Experimental results

[experimental] InP (cubic, 298 K): density = 4.78 g/cm³
[experimental] U (polycrystal, as cast, 298 K): density = 19.1 g/cm³
[experimental] BaCO3 (Pnma, witherite, approximate): density = 4.28 g/cm³
[experimental] HgAl2S4 (I-4, direct experimental density, not x-ray): density = 4.08 g/cm³